Values from experiment

According to lab measurements, BaPbTe2O6 (orthorhombic) has a band gap of 3.65 eV.
In the laboratory, PbTe (Fm-3m, rock salt, direct, around 0 K, 0 K) shows a band gap of 0.19 eV.
In the laboratory, Cu2Ba3Sn2S8 (cubic) shows a band gap of 2.19 eV.
According to lab measurements, ZrSe2 (indirect, E perpendicular to c, optical transmission, 298 K) has a band gap of 1.2 eV.
According to lab measurements, InN (P63mc, film, 3e+18 carriers per cm³, wurtzite, n-type, renormalised gap, Burstein-Moss shift removed, residual strain, spectroscopic ellipsometry) has a band gap of 0.61 eV.
According to lab measurements, CdIn2Se4 (n-type, electrical measurements) has a band gap of 1.45 eV.
In the laboratory, CuCl (direct, 4.2 K) shows a band gap of 3.4 eV.
In the laboratory, NaBr (Fm-3m) shows a band gap of 7.1 eV.